Experimental results

UPt3 (small-moment antiferromagnetism, for U, along a*) | experimental | ordered moment 0.02 μB
ZnFeF5(H2O)2 (powder, Fe3+, for Fe, 1.5 K) | experimental | ordered moment 3.78 μB
ErMnO3 (P63cm, hexagonal, for Mn, 4.2 K) | experimental | ordered moment 3.5 μB
Cr5S6 (P-31c, Cr II site, for Cr, 4.2 K) | experimental | ordered moment 2.77 μB
SrFeO3 (perovskite, helical spin structure, for Fe, 77 K) | experimental | ordered moment 2.7 μB
Mn2As (site II, for Mn) | experimental | ordered moment 3.5 μB
Fe0.722Mn0.034Al0.244 (disordered, disordered alloy, for Mn) | experimental | ordered moment 2 μB
UAsSe (P4/nmm, PbFCl type, for U, along c) | experimental | ordered moment 1.5 μB
Cr (bcc, maximum moment of sinusoidal modulation, for Cr) | experimental | ordered moment 0.59 μB
FeP (Pnma, MnP type, double-helix order, for Fe) | experimental | ordered moment 0.41 μB
Cr (antiferromagnetic state, for Cr) | experimental | ordered moment 0.4 μB
FeCo (ordered alloy, for Co) | experimental | ordered moment 2 μB
CoS2 (Pa-3, pyrite type, for Co, 20 K) | experimental | ordered moment 0.882 μB
Mn2Pd3 (for Mn) | experimental | ordered moment 4.1 μB
RbFeBr3 (P63cm, powder, triangular model, all Fe moments equal; collinear model fits equally well, for Fe, 1.7 K) | experimental | ordered moment 2.2 μB
TbTiO3 (powder, canted, 36 deg from [100], for Tb, 10 K) | experimental | ordered moment 8.1 μB
MnUO4 (for Mn) | experimental | ordered moment 4.9 μB
UNi2 (for U) | experimental | ordered moment 0.08 μB
NdMnO3 (polycrystal, orthorhombic perovskite, ferromagnetic Nd sublattice component, for Nd, along c, 2 K) | experimental | ordered moment 1.5 μB
Co3O4 (Fd-3m, spinel, extrapolated to 0 K, for Co) | experimental | ordered moment 3.02 μB
Dy2O2S (P-3m1, for Dy, 1.5 K) | experimental | ordered moment 4.41 μB
FeCo (Pm-3m, for Fe) | experimental | ordered moment 2.9 μB
Y2Fe14B (P42/mnm, 4c site, for Fe, 20 K) | experimental | ordered moment 2.44 μB
UAsS (P4/nmm, ZrSiS type, for U) | experimental | ordered moment 1.2 μB
Er (P63/mmc, hcp, for Er) | experimental | ordered moment 9 μB
DyFe3(BO3)4 (P3_121, for Dy, 1.5 K) | experimental | ordered moment 6.4 μB
Er6Mn23 (Fm-3m, Th6Mn23 type, for Er, 300 K) | experimental | ordered moment 0.5 μB
Cr (Im-3m, bcc, approximate, for Cr) | experimental | ordered moment 0.4 μB
CoS2 (for Co, 1.8 K) | experimental | ordered moment 0.92 μB
V2O3 (monoclinic, antiferromagnetic phase, for V) | experimental | ordered moment 1.2 μB